Laboratory data

- CuInTe2 (I-42d, chalcopyrite): density (measured) 6 g/cm³
- CaTiSiO5 (P21/c, titanite, P21/a, calculated from X-ray cell): density (measured) 3.52 g/cm³
- Na2B4O7(H2O)10 (290 K): density (measured) 1.6937 g/cm³
- FeS2 (Pa-3, pyrite, natural mineral, specific gravity): density (measured) 5.018 g/cm³
- CsZnTmTe3 (orthorhombic, calculated from X-ray cell, 153 K): density (measured) 5.955 g/cm³
- SrEr2Se4 (Pnma, CaFe2O4 type): density (measured) 6.44 g/cm³
- Pb (printed as specific gravity): density (measured) 11.34 g/cm³
- Rb2Nb6TiO18 (P-3m1, powder): density (measured) 4.38 g/cm³
- Pb(Co0.33Ta0.67)O3 (perovskite-type): density (measured) 10.191 g/cm³
- Hf3N4 (cubic): density (measured) 13.06 g/cm³
- P (black, 293 K): density (measured) 2.7 g/cm³
- K2Ag2GeSe4 (orthorhombic): density (measured) 4.56 g/cm³